Measured properties

compound, source, defect level above the valence band [eV]
"Si (labelled A (hole trap), implanted impurity, for Be)", measured, 0.45
"Ge (acceptor, for Fe)", measured, 0.52
"Ga2O3 (C2/m, film, β, acceptor, singly ionized, undoped p-type film, assignment tentative, for Ga vacancy)", measured, 1.1
"Ge (acceptor, for Pt)", measured, 0.04
"GaAs (acceptor, first ionization, Ga on As site, Ga-rich melt-grown, assignment disputed (B on As site), for Ga antisite)", measured, 0.077
"GaAs (acceptor, Ga site, isolated impurity, for Mn)", measured, 0.11
"Si (positive charge state VV(+), for divacancy)", measured, 0.23
"Ge (double acceptor, first ionization level, for Mn)", measured, 0.16
"GaAs (acceptor, Cu on Ga site (tentative assignment), for Cu)", measured, 0.156
"Si (donor (0/+), interstitial, for Fe)", measured, 0.39
"GaAs (F-43m, zincblende, acceptor, for Zn)", measured, 0.031
"Si (acceptor, substitutional, for Al)", measured, 0.068
"C (diamond, acceptor, low doping, for B)", measured, 0.37
"Si (donor level, for divacancy)", measured, 0.18
"GaAs (acceptor, Ga site, for Cu)", measured, 0.44
"Si (double donor, possibly interstitial, for Cr)", measured, 0.128
"SiC (acceptor, one of two levels of double acceptor, simplified analysis, for Be, Hall)", measured, 0.6
"GaAs (film, hole trap, tentative assignment, DLTS activation energy, for Cu-dislocation complex)", measured, 0.27
"SiC (P63mc, 4H, irradiated p-type, possibly boron plus carbon vacancy, for B-related D-centre)", measured, 0.55
"Si (substitutional-interstitial pair, for Pt-Pt pair)", measured, 0.43
"Si (donor, p-type Si:B, for CrB pair)", measured, 0.28
"GaAs (acceptor, Fe3+/Fe2+, Ga site, ground state, for Fe)", measured, 0.49
"Si (hole trap, Fe-related, slow cooled, float-zone, for Fe)", measured, 0.23
"Si (dominant recombination level, for Au)", measured, 0.56